Laboratory data

AgBr (IR window material) by measurement -> refractive index 2.3
Ca6Si6O17(OH)2 (at 589 nm, xonotlite, greatest principal value) by measurement -> refractive index 1.592
Mg3SiO4F2 (at 589 nm, norbergite) by measurement -> refractive index 1.573
CaAl12O19 (β-Al2O3 type, least principal value) by measurement -> refractive index 1.75
Sc2OSiO4 (at 589 nm, least principal value) by measurement -> refractive index 1.835
Rb2Pt(CN)6 (least principal value) by measurement -> refractive index 1.478
LiB3O5 (Pna21, at 404.7 nm, middle principal value) by measurement -> refractive index 1.6216
CaMgSiO4 (Pnma, at 589 nm, monticellite (olivine type), synthetic, least principal value) by measurement -> refractive index 1.641
NaNH4SeO4(H2O)2 (at 632.8 nm, phase I, orthorhombic, along c, 296 K) by measurement -> refractive index 1.4745
MgSnCl6(H2O)6 (at 656 nm, in the basal plane) by measurement -> refractive index 1.5715
Cu(UO2)2(PO4)2(H2O)8 (at 515 nm, torbernite, air dried to 8 H2O, in the basal plane) by measurement -> refractive index 1.634
KMg3F2Si3AlO10 (at 589 nm, fluorine phlogopite, least principal value) by measurement -> refractive index 1.519
KMnF3 (at 546.1 nm, cubic, 298 K) by measurement -> refractive index 1.4484
K2Pt(NO2)4Cl2 (isomer with Cl trans to Cl, middle principal value) by measurement -> refractive index 1.73
InPS4 (at 546 nm, along c) by measurement -> refractive index 2.475
Ca12Al2Si18O33(OH)36 (at 589 nm, tacharanite, perpendicular to fibre, natural sample, along perpendicular to b) by measurement -> refractive index 1.525
K2TaF7 (at 589 nm, greatest principal value) by measurement -> refractive index 1.418
MnF2 (at 589 nm, tetragonal, along c) by measurement -> refractive index 1.501
InSb (at 400 nm) by measurement -> refractive index 3.14
Cs2Mg(SO4)2(H2O)6 (at 434 nm, greatest principal value) by measurement -> refractive index 1.5015
Ca2Al2O5(H2O)4 (at 589 nm, along c) by measurement -> refractive index 1.559
(NH4)H2PO4 (at 546 nm, in the basal plane) by measurement -> refractive index 1.5266
Cu2Pb5(SO4)3(CO3)(OH)6 (Pmn21, at 589 nm, caledonite, greatest principal value) by measurement -> refractive index 1.909
NaGdF4 (P-6, hexagonal, in the basal plane) by measurement -> refractive index 1.483